Experimental results

| compound | heat of fusion [kJ/mol], lab-measured |
|---|---|
| H2SeO4 | 14.4 |
| NaBr (cubic) | 26.1 |
| AuZn | 24.22 |
| TiO2 (P42/mnm, rutile) | 68 |